Measured properties

compound, source, elastic constant C44 [GPa]
Na, lab-measured, 4
RbAl(SeO4)2(H2O)12 (alum), lab-measured, 7.8
"(ZrO2)0.8792(Y2O3)0.1208 (cubic, 973 K)", lab-measured, 52
"TiN (film, cubic, epitaxial single-crystal film on MgO(001), 0.44 um thick)", lab-measured, 168
"Sn (tetragonal, 293 K)", lab-measured, 22
Ag0.961Al0.039 (294 K), lab-measured, 46
RbH2AsO4 (tetragonal), lab-measured, 10
Cu (10 K), lab-measured, 82
"Tb (P63/mmc, hcp)", lab-measured, 22
"PbF2 (Fm-3m, fluorite)", lab-measured, 25
"LiH (adiabatic, 7Li isotope, 0 K)", lab-measured, 47
ZnS (cubic (c-ZnS)), lab-measured, 45
Al (500 K), lab-measured, 25
Ti0.47V0.53 (β), lab-measured, 41
"Al (Fm-3m, fcc)", lab-measured, 28
"H2O (P63/mmc, ice Ih, isothermal, corrected from adiabatic data, 257 K)", lab-measured, 3